{"formula": "Sn2P2O7 (amorphous, 288.6 K)", "source": "experimental", "density [g/cm³]": 4}
{"formula": "Mg0.82Fe1.18SiO4 (Pnma, olivine)", "source": "experimental", "density [g/cm³]": 3.9}